Values from experiment

- Fe0.9O (Fe2+ site B, for Fe, 203 K): quadrupole splitting (experimental) 1 mm/s
- Cs2TeF4O (for Te, 80 K): quadrupole splitting (experimental) 9.5 mm/s
- Fe0.66Ti0.34 (Fe on 2a site, for Fe, 20.4 K): quadrupole splitting (experimental) 0.4 mm/s
- Fe2O3(H2O)2 (for Fe): quadrupole splitting (experimental) 0.64 mm/s
- EuFeO3 (for Eu, 298 K): quadrupole splitting (experimental) 6.14 mm/s
- AgFe2S3 (sternbergite, for Fe, 300 K): quadrupole splitting (experimental) 2.1 mm/s
- LiAl4.75Fe0.25O8 (Fe on tetrahedral A sites, for Fe): quadrupole splitting (experimental) 0.675 mm/s
- FeOOH (β, doublet of 61.4% area, for Fe, 298 K): quadrupole splitting (experimental) 0.53 mm/s